Measured properties

CuS by measurement -> superconducting temperature 1.5 K
LaC2 (I4/mmm, CaC2 type, body-centered tetragonal) by measurement -> superconducting temperature 1.61 K
YBa2(Cu0.99Ni0.01)3O7 by measurement -> superconducting temperature 80 K
YBa2Cu2.8Co0.2O7 (onset; nominal O7) by measurement -> superconducting temperature 68 K
TlBa2CaCu2O7 (P4/mmm) by measurement -> superconducting temperature 91 K
PdTe2.3 (C6) by measurement -> superconducting temperature 1.85 K
V3Ga (representative value, depends on fabrication) by measurement -> superconducting temperature 15 K
Hg1.49Re0.5Ba4Ca5Cu7O20 (2457, onset) by measurement -> superconducting temperature 93 K
Bi0.3Zr0.7 by measurement -> superconducting temperature 1.51 K
Al0.5Ga0.5Nb3 (highest measured value) by measurement -> superconducting temperature 19 K
V (bcc) by measurement -> superconducting temperature 5.435 K
Hg2Na (hexagonal) by measurement -> superconducting temperature 1.62 K
HfN0.989 (Fm-3m, B1) by measurement -> superconducting temperature 6.6 K
FeSe0.5Te0.5 (P4/nmm, PbO type, approximate, maximum of Te-doping series) by measurement -> superconducting temperature 15 K
Pb0.60Tl0.20Bi0.20 by measurement -> superconducting temperature 7.26 K
C8.1K (HOPG-based intercalation compound, extrapolated to zero ac field) by measurement -> superconducting temperature 0.152 K